Laboratory data

composition & method & unit cell \\
\hline
Lu & experiment & a = 3.516 Å \\
ZnS (hexagonal) & experiment & a = 3.82 Å, c = 6.26 Å \\
Nd1.1417Fe4B4 (rare-earth sublattice subcell of composite structure, 298 K) & experiment & c = 3.423 Å \\
CaAu0.8Ga3.2 (I4/mmm, CaZn2Al2 type) & experiment & a = 4.183 Å, c = 11.384 Å \\
Sr2TiO4 (powder, tetragonal layered perovskite, from SrCO3 + TiO(OH)2, annealed 1100 C) & experiment & a = 3.876 Å, c = 12.561 Å \\
Ca0.5Sr0.5AlSiN3 (orthorhombic) & experiment & a = 9.83 Å \\
DyRh3B2 (ErIr3B2 type) & experiment & a = 5.379 Å, b = 9.331 Å, c = 3.093 Å \\
AgGd5S8 (I-43d, Th3P4 type) & experiment & a = 8.382 Å \\
Ca0.79Fe0.19Mn0.02SiO3 (ferrobustamite, natural triclinic crystal, A-centred cell) & experiment & a = 7.83 Å, b = 7.23 Å, c = 13.925 Å \\
Mg3(BO3)2 & experiment & a = 5.398 Å, b = 8.416 Å, c = 4.497 Å \\
NiS (hexagonal) & experiment & a = 3.427 Å, c = 5.311 Å \\
Sm6CdGe2S14 & experiment & a = 10.052 Å, c = 5.733 Å \\